[measured] Cu (solid surface against argon): mean surface energy = 1.65 J/m²